formula & method & linear thermal expansion coefficient [10⁻⁶/K] \\
\hline
Ba & experiment & 20 \\
TiB2 (along c, 1100 to 1800 K) & experiment & 9.8 \\
U (along a, 298 to 923 K) & experiment & 37 \\
LiAlSi2O6 (β-spodumene, 298 K) & experiment & 1.9 \\
Cr2O3 (mean, within about 25-1000 C) & experiment & 7.8 \\
Dy2O3 (C-form, 298 to 1273 K) & experiment & 9.8 \\
Ni (100 K) & experiment & 6.6 \\
UN (1000 K) & experiment & 10 \\
YBa2Cu3O7 (approximate, along c, 100 K) & experiment & 10 \\
NaCl (approximate value, 373 K) & experiment & 40 \\
KMg3(Si3Al)O10F2 (fluor-phlogopite, mean below 400 °C, along b) & experiment & 9.3 \\
Pr0.9Sr0.1Co0.2Fe0.8O3 (ceramic, orthorhombic perovskite, in air, oxygen content 3-delta, 373 to 973 K) & experiment & 14 \\
MgGa2O4 (Fd-3m, spinel, 773 K) & experiment & 9 \\
YAlO3 (orthorhombic perovskite, along a) & experiment & 4.2 \\
Si (at STP) & experiment & 3 \\
Pb (Fm-3m, fcc, 273 to 373 K) & experiment & 29 \\